Reported measurements

[experimental] Cu (pure, 873 K): thermal conductivity = 353 W/(m K)
[experimental] Fe3O4 (film, 400 nm thick film, through-thickness, size-reduced): thermal conductivity = 3.51 W/(m K)
[experimental] Zn (473 K): thermal conductivity = 110 W/(m K)
[experimental] Pd (solid at the melting point, 1828 K): thermal conductivity = 99 W/(m K)
[experimental] SrAl12O19 (P63/mmc, hexagonal, undoped): thermal conductivity = 11 W/(m K)
[experimental] C60 (fcc fullerene, 298 K): thermal conductivity = 0.4 W/(m K)
[experimental] ThO2 (listed density 9110 kg/m3, 300 K): thermal conductivity = 13 W/(m K)
[experimental] ZrB2 (1273 K): thermal conductivity = 64 W/(m K)
[experimental] SnO2 (along [001], 298 K): thermal conductivity = 51.4 W/(m K)
[experimental] Al2O3 (ceramic, >99.9% Al2O3, density 3.97-3.99 g/cm3, 298 K): thermal conductivity = 38.9 W/(m K)
[experimental] Ge (n-type doped substrate, measured beneath a Ge:Mn film, 300 K): thermal conductivity = 60.6 W/(m K)
[experimental] Sn (373 K): thermal conductivity = 58.8 W/(m K)
[experimental] Zn0.96Al0.02Ga0.02O (polycrystal, 300 K): thermal conductivity = 13 W/(m K)
[experimental] Ba8Ga16Sn30 (Pm-3n, clathrate-I, n-type, 298 K): thermal conductivity = 0.4 W/(m K)
[experimental] Si: thermal conductivity = 165 W/(m K)
[experimental] Ag3CuS2 (polycrystal, plateau maximum above 300 K, sample with some pores, 300 to 500 K): thermal conductivity = 0.7 W/(m K)